Measured properties

BaS5O6(H2O)2 (triclinic, both central S-S bonds, for S-S) by measurement -> bond length 2.04 Å
Ti (for Ti-Ti) by measurement -> bond length 2.889 Å
BaMnF4 (Cmc21, shortest, for Mn-F) by measurement -> bond length 2.039 Å
Ca2Mg(PO4)2(H2O)2 (collinsite, mean over PO4 tetrahedra, for P-O) by measurement -> bond length 1.543 Å
TbMn6Sn6 (P6/mmm, HfFe6Ge6 type, for Tb-Sn) by measurement -> bond length 3.046 Å
VF5 (shortest of several distances, for V-F) by measurement -> bond length 1.65 Å
In2Mo6Se6 (hexagonal chain compound, for In-Se) by measurement -> bond length 3.35 Å
PtBr3 (mean, Pt(IV) site, for Pt-Br) by measurement -> bond length 2.487 Å
SrCrF4 (planar four-coordinate Cr, for Cr-F) by measurement -> bond length 1.98 Å
Al2SiO5 (Pnma, sillimanite, mean, tetrahedral Al2 site, for Al-O) by measurement -> bond length 1.764 Å
Xe (Fm-3m, fcc, for Xe-Xe) by measurement -> bond length 4.36 Å
RhP3 (Im-3, skutterudite, for Rh-P, 298 K) by measurement -> bond length 2.34 Å
Fe (Im-3m, bcc, delta phase, for Fe-Fe, 1663 K) by measurement -> bond length 2.5388 Å
BaF2 (Fm-3m, fluorite, for Ba-F) by measurement -> bond length 2.679 Å
Cu6O8InCl (Fm-3m, powder, for Cu-O) by measurement -> bond length 1.92 Å
BaSi4O9 (mean over octahedral Si site, for Si-O, 298 K) by measurement -> bond length 1.77 Å